| compound | Debye temperature [K], experimental |
|---|---|
| Ge (diamond) | 360 |
| CaMgSi2O6 (diopside, elastic, 298 K) | 662 |
| CsCl (Pm-3m, CsCl type, Hill average from single-crystal constants, elastic, 293 K) | 159.6 |
| Li2Pd3B (P4332, calorimetric) | 202 |
| Fe (Debye function fit to specific heat, calorimetric) | 453 |
| UCd11 | 200 |
| La (α, calorimetric) | 135 |
| ZrC (Fm-3m, NaCl type, calorimetric) | 649 |